{"formula": "Sm (M3, for Sm)", "source": "experimental", "core-level binding energy [eV]": 1421}